composition, source, density [g/cm³]
NiSbS (ullmannite), experimental, 6.7
Al(OH)2Cl(H2O)4 (cadwaladerite), experimental, 1.7
"HNO3(H2O)3 (P212121, 194 K)", experimental, 1.6
"S (Pnnm, cyclododecasulfur (S12), orthorhombic)", experimental, 2
HfS2, experimental, 6.2
Pb2Cu(CrO4)(PO4)(OH) (vauquelinite), experimental, 6.2
CrS, experimental, 4.1
AgGaGe5Se12 (orthorhombic), experimental, 4.7
"Al2SiO5 (Pnma, sillimanite)", experimental, 3.2
"Al2O3 (R-3c, ceramic, corundum, about 0.5% porosity, under 1% MgO)", experimental, 4
"ZrN0.77 (Fm-3m, polycrystal, NaCl type)", experimental, 7.1
"Fe3Mg(OH)6Cl2 (R-3, kuliginite, measured directly)", experimental, 3.1
"PdAs2 (Pa-3, pyrite, 298 K)", experimental, 7.9
"W (filament, 298 K)", experimental, 19
"Sr3GaN3 (hexagonal, 235 K)", experimental, 4.6
"Ca3(PO4)2 (whitlockite, calculated from X-ray cell)", experimental, 3.1
ZrB12 (UB12 type), experimental, 3.6
"GaO(OH) (orthorhombic, 298 K)", experimental, 5.2
"Pb9Sb8S21 (semseyite, calculated from X-ray cell)", experimental, 6.1
"KCrSnS4 (trigonal, calculated from X-ray cell, 115 K)", experimental, 3.1
(NPCl2)8 (monoclinic), experimental, 2
"Na4ZrSi6O15(OH)2(H2O) (Pnc2, terskite, measured specific gravity)", experimental, 2.7
Mn4N, experimental, 6.8
NaAlH4 (tetragonal), experimental, 1.3
"Pu (polycrystal, δ, earlier, less pure samples, in the phase's high-temperature range)", experimental, 16
Mg(ClO4)2(H2O)6 (P6/mmm), experimental, 2
LiBH4, experimental, 0.69
"AgInTe2 (I-42d, chalcopyrite, 298 K)", experimental, 6
"Ge2Bi2Te5 (trigonal, calculated from lattice parameters, 293 K)", experimental, 7.2
FeSO4OH(H2O)5 (fibroferrite), experimental, 1.9
"Mg (hexagonal, 300 K)", experimental, 1.7
"Sn (white, tetragonal, 298 K)", experimental, 7.3